According to lab measurements, Li3PO4 (setting Pmnb) has a unit cell of a = 6.12 Å, b = 10.53 Å, c = 4.93 Å.

According to lab measurements, P (black, A17, 295 K) has a unit cell of a = 4.376 Å, b = 10.478 Å, c = 3.314 Å.

According to lab measurements, Hg3Te2Cl2 (I213, cubic) has a unit cell of a = 9.33 Å.

According to lab measurements, CuClTe2 (monoclinic) has a unit cell of a = 8.168 Å, c = 15.187 Å.

According to lab measurements, In(PO3)3 (monoclinic, cell with a = 1087.6 pm) has a unit cell of b = 19.581 Å, c = 9.658 Å.

According to lab measurements, AlB2 has a unit cell of a = 3.005 Å, c = 3.253 Å.

According to lab measurements, AlO(OH) (diaspore (α)) has a unit cell of a = 4.401 Å, b = 9.425 Å, c = 2.845 Å.

According to lab measurements, SnTe (cubic) has a unit cell of a = 6.298 Å.

According to lab measurements, Zr(HPO4)2(H2O) (α-ZrP, monoclinic layered) has a unit cell of c = 16.22 Å.

In the laboratory, Fe2N (ε) shows a unit cell of a = 2.76 Å, c = 4.42 Å.

According to lab measurements, ZnFe2O4 (Fd-3m, film, cubic spinel, as-sputtered in 8 mTorr Ar, nanocrystalline, strained) has a unit cell of a = 8.68 Å.

In the laboratory, CePd2Si2 (I4/mmm, ThCr2Si2 type) shows a unit cell of a = 4.24 Å, c = 9.88 Å.

According to lab measurements, La (Fm-3m, β, fcc, phase stable above 310 C) has a unit cell of a = 5.303 Å.

In the laboratory, LaNi3 (R-3m, powder, PuNi3 type) shows a unit cell of a = 5.083 Å, c = 25.09 Å.

According to lab measurements, EuFeO3 (GdFeO3 type) has a unit cell of a = 5.371 Å, b = 5.611 Å, c = 7.686 Å.

According to lab measurements, Cd3As2 (tetragonal) has a unit cell of a = 12.6 Å, c = 25.4 Å.

In the laboratory, Cl (solid, 113 K) shows a unit cell of a = 6.24 Å, b = 8.26 Å, c = 4.48 Å.

In the laboratory, Sr2IrO4 (I41/acd, polycrystal, 298 K) shows a unit cell of a = 5.498 Å, c = 25.779 Å.

According to lab measurements, NdCaGa3O7 (P-421m, powder, gehlenite type) has a unit cell of a = 7.9 Å, c = 5.23 Å.

According to lab measurements, PrFe4Sb12 (Im-3, filled skutterudite) has a unit cell of a = 9.135 Å.

In the laboratory, ZnO (P63mc, film, 1.3e+20 carriers per cm³, wurtzite, Al-doped, on sapphire) shows a unit cell of c = 5.235 Å.

In the laboratory, Tm (hexagonal) shows a unit cell of a = 3.54 Å.

According to lab measurements, Ba2CuO2I has a unit cell of a = 11.04 Å, b = 4.37 Å, c = 13.98 Å.

In the laboratory, ZrS (Fm-3m, NaCl type) shows a unit cell of a = 5.25 Å.

In the laboratory, Ga5Pd (I4/mcm, Ga5Pd type) shows a unit cell of a = 6.448 Å, c = 10.003 Å.

According to lab measurements, Ga3.22Ni2.78Zr (1/1 approximant, Tsai-type) has a unit cell of a = 13.374 Å.

In the laboratory, NbSn2 (orthorhombic) shows a unit cell of a = 5.655 Å.

According to lab measurements, ErVO3 (orthorhombic perovskite, Pbnm, 298 K) has a unit cell of a = 5.26 Å, b = 5.592 Å, c = 7.56 Å.

According to lab measurements, Ca8.80(PO4)5.34F2 (P63/m, apatite) has a unit cell of a = 9.366 Å, c = 6.883 Å.

According to lab measurements, Ta4N5 (I4/m, tetragonal) has a unit cell of a = 6.84 Å, c = 4.241 Å.

According to lab measurements, (K0.43(NH4)0.57)3H(SO4)2 (R-3, 296 K) has a unit cell of a = 5.777 Å, c = 22.098 Å.

In the laboratory, BiPO4 (hexagonal) shows a unit cell of a = 6.97 Å, c = 6.47 Å.